{"formula": "Fe2SiO4 (fayalite (olivine), 298 K)", "source": "experimental", "unit cell": "a = 4.82 Å, b = 10.47 Å, c = 6.1 Å"}
{"formula": "Tl2CaBa2Cu2O8 (pseudotetragonal subcell, oxygen content 8+delta)", "source": "experimental", "unit cell": "a = 3.84 Å, c = 29.1 Å"}